Reported measurements

Si6O3H6 (as-prepared planar siloxene, approximate, as prepared, absorption taken as 1 minus reflection, diffuse reflectance) was studied experimentally, and its optical gap equals 2.6 eV.
As measured, K0.95Na0.05Ta0.58Nb0.42O3 (cubic, direct, (αhν)^2 extrapolation, Tauc plot, 298 K) is found to have an optical gap of 3.2 eV.
As measured, SiN1.5H0.73 (amorphous, film, hydrogenated PECVD film, 22.6 at.% H, Tauc plot, 298 K) is found to have an optical gap of 4.9 eV.
Ge2Sb2Te5 (amorphous, film, doped with 0.5 wt.% In, as-deposited, spectrophotometry and ellipsometry) was studied experimentally, and its optical gap equals 0.7 eV.
Nb2O5 was studied experimentally, and its optical gap equals 3.4 eV.
As measured, LaCuOS (film, Sr-doped) is found to have an optical gap of 3.1 eV.
As measured, CrPS4 (few-layer flake, direct-type Tauc plot, charge-transfer edge, differential reflectance Tauc plot) is found to have an optical gap of 2.0 eV.
Cu2O (film, direct transition assumed, Tauc plot) was studied experimentally, and its optical gap equals 2.0 eV.
As measured, ZnO (film, Al-doped (2 wt% Al2O3 target), degenerate n-type, sputtered, Tauc plot, 298 K) is found to have an optical gap of 3.5 eV.
As measured, CdO (film, direct; solution-deposited on glass, 0.1 M precursor, Tauc plot) is found to have an optical gap of 2.0 eV.
As measured, TiO2 (I41/amd, film, anatase, one layer, 61 nm, annealed at 500 C, 29% porosity, Tauc plot) is found to have an optical gap of 3.8 eV.
As measured, K0.5Bi0.5TiO3 (ceramic, direct, UV-visible) is found to have an optical gap of 3.0 eV.
HgCr2S4 (Fd-3m, spinel, 298 K) was studied experimentally, and its optical gap equals 1.4 eV.
As measured, Si (amorphous, film, hydrogenated a-Si:H, 298 K) is found to have an optical gap of 1.6 eV.
As measured, Pb4SeBr6 (reflection spectra) is found to have an optical gap of 1.6 eV.
ZnO (film, sputtered, O2 flow 5 sccm, annealed 500 C, Tauc plot) was studied experimentally, and its optical gap equals 3.3 eV.